Experimental results

| composition | transverse speed of sound [km/s], experimental |
|---|---|
| SiC | 7.43 |
| Cu (approximate) | 2.27 |
| Na0.42Ca0.58Al1.58Si2.42O8 (plagioclase, displacement along [010], along [100]) | 3.72 |
| Mn3Al2Si3O12 (Ia-3d, garnet, Hill average from single-crystal constants, 298 K) | 4.723 |
| Be (isotropic) | 8.88 |
| Ag (0.99 fine) | 1.6 |
| Fe2.22Mg0.39Ca0.21Mn0.18Al2Si3O12 (Ia-3d, polycrystal, garnet, Hill average from single-crystal data) | 4.67 |
| CsCl (Pm-3m, CsCl type, Hill average from single-crystal constants, 298 K) | 1.586 |